Measured properties

CaZrAl9O15(BO3) (at 589 nm, painite, in the basal plane) | measured | refractive index 1.8
PbCl2 (film, evaporated film, approximate) | measured | refractive index 2.3
ZnAl2O4 (at 589 nm, gahnite) | measured | refractive index 1.8
ZnFe4(PO4)3(OH)5 (at 589 nm, least principal value) | measured | refractive index 1.8
MgF2 (at 1000 nm, wavelength approximate) | measured | refractive index 1.4
Au (film, at 1611 nm) | measured | refractive index 0.56
KMgCl3(H2O)6 (at 589 nm, carnallite, anisotropic crystal) | measured | refractive index 1.5
Cu3(CO3)2(OH)2 (at 589 nm, azurite, greatest principal value) | measured | refractive index 1.8
LiNbO3 (trigonal (3m), along c) | measured | refractive index 2.2
Mg(AsO3OH)(H2O)4 (Pbca, at 589 nm, brassite, middle principal value) | measured | refractive index 1.5
CoTh(NO3)6(H2O)8 (at 589 nm, middle principal value) | measured | refractive index 1.5
CsCl (at 589 nm, 8-coordinate polymorph) | measured | refractive index 1.6